Laboratory data

| compound | unit cell, measured |
|---|---|
| ErFeO3 (orthorhombic perovskite) | a = 5.263 Å, b = 5.582 Å, c = 7.591 Å |
| CdY4S7 (monoclinic) | a = 12.7 Å |
| ZrSi0.7AsTe0.3 (approximate composition from microprobe) | a = 3.702 Å, c = 8.346 Å |
| Sr(Mg0.5Re0.5)O3 (tetragonal perovskite) | a = 7.88 Å, c = 7.94 Å |
| CaSO4 (anhydrite) | a = 6.238 Å, b = 6.991 Å, c = 6.996 Å |
| ZnGeAs2 | a = 5.67 Å |
| Li2MnO3 | a = 4.925 Å, b = 8.522 Å, c = 5.024 Å |
| Yb (Im-3m, γ, bcc, phase stabilised by impurities, 1036 K) | a = 4.44 Å |
| Nd3Fe24.5Cr4.5H5.0 (powder) | a = 10.714 Å, b = 8.62 Å, c = 9.77 Å |
| Ar (P63/mmc, β, hcp, solid below -189.40 C) | a = 3.76 Å, c = 6.141 Å |
| UGaNi (P-62m, Fe2P type, 298 K) | a = 6.725 Å |
| PbNb2O6 (ceramic, orthorhombic, quenched) | a = 17.647 Å, b = 17.951 Å, c = 3.87 Å |
| CuMn2O4 (fcc) | a = 8.33 Å |
| FePO4 (olivine) | a = 5.792 Å, b = 9.821 Å, c = 4.788 Å |
| CaCO3 (R-3c, calcite, natural grey vein calcite, minor impurities) | a = 5.019 Å |
| FeSi2 (P4/mmm, α) | a = 2.69 Å |